Reported measurements

| composition | resistivity [μΩ cm], lab-measured |
|---|---|
| Nb (RRR 213, 295 K) | 14.33 |
| RuO2 | 35 |
| Al (film, epitaxial (111) CVD film, 1 um thick, about 0.1% Si) | 2.7 |
| Cu (electrical conductivity, 273 K) | 1.54 |
| Co (1073 K) | 58.6 |
| MoSi2 (ceramic, 293 K) | 20 |
| Al (commercial-purity 1060 aluminium) | 2.66 |
| VB (approximate) | 35 |
| Au (approximate conductivity, 293 K) | 2.22 |
| WC (P-6m2, hexagonal Bh (WC type)) | 19 |
| Al85.7Mn14.3 (quasicrystal, 300 K) | 180 |
| Cu3Sn | 8.9 |
| Sb (conductivity, 273 K) | 38.99 |
| Fe (273 K) | 8.85 |
| Os (cph, ideal resistivity, after heating to 1800 K, 273 K) | 7.88 |
| Na (293 K) | 4.6 |
| Fe81.6Ga18.4 (polycrystal) | 85 |
| Fe (polycrystal, purified iron sheet, 99.95% Fe) | 10 |
| Sn (tetragonal, along c, 273 K) | 13.13 |
| Fe0.5124Ni0.4876 (273 K) | 28.4 |
| Fe (Im-3m, alpha (bcc), 99.9+% purity, 293 K) | 9.71 |
| Cu (near 273 K (temperature printed as 237 K)) | 1.55 |
| Ti (1473 K) | 180 |
| Os (conductivity, 293 K) | 9.497 |